Reported measurements

When Sn (typical value, moderate temperatures) is measured, the heat capacity is 25 J/(mol K).

Researchers measured C (diamond, 298 K) and found that its heat capacity is 6.2 J/(mol K).

Researchers measured TaC0.88 (ordered state, 298.16 K) and found that its heat capacity is 36 J/(mol K).

When Cu (Fm-3m, A1) is measured, the heat capacity is 24 J/(mol K).

When RbBO2 (298 K) is measured, the heat capacity is 74 J/(mol K).

When Hg2I2 (tetragonal) is measured, the heat capacity is 106 J/(mol K).

Researchers measured Ga (298 K) and found that its heat capacity is 27 J/(mol K).

Researchers measured Pd (mean over range, 273 to 373 K) and found that its heat capacity is 26 J/(mol K).